Measured properties

| compound | elastic constant C44 [GPa], experimental |
|---|---|
| SiC (β, 298 K) | 256 |
| Cd (P63/mmc, hcp (Mg type)) | 19 |
| Gd3Ga5O12 (Ia-3d, garnet, sample labelled [110], 293 K) | 90.3 |
| In (bct, 300 K) | 6.53 |